KCl (298 K) by measurement -> formation enthalpy -436 kJ/mol
K2CrO4 (Pnma, orthorhombic, 298.15 K) by measurement -> formation enthalpy -1400 kJ/mol